Laboratory data

In the laboratory, Fe7S8 (pyrrhotite, monoclinic) shows a Curie temperature of 320 °C.
According to lab measurements, Ni52.4Fe23.2Ga24.4 (as-grown) has a Curie temperature of 51 °C.
According to lab measurements, BaCo2Fe16O27 (P63/mmc, W-type hexagonal ferrite) has a Curie temperature of 485 °C.
According to lab measurements, CuFe2O4 (tetragonal) has a Curie temperature of 455 °C.
In the laboratory, Fe7S8 (monoclinic pyrrhotite, approximate) shows a Curie temperature of 320 °C.
According to lab measurements, FeOOH (feroxyhyte (δ')) has a Curie temperature of 177 °C.
According to lab measurements, MgCr0.64Fe1.36O4 (Fd-3m, ceramic, spinel, approximate) has a Curie temperature of 160 °C.
In the laboratory, Pr0.3Tb0.7Fe1.6Mn0.3 (Fd-3m, MgCu2 type cubic Laves, melt-spun ribbon annealed at 500 C) shows a Curie temperature of 328 °C.